Laboratory data

Researchers measured Na2Fe5Si8O22(OH)2 (riebeckite, 298 K) and found that its monoclinic angle β is 103.6 °.
When Pb2CoTeO6 (polycrystal, monoclinic (125-210 K), 175 K) is measured, the monoclinic angle β is 90.07 °.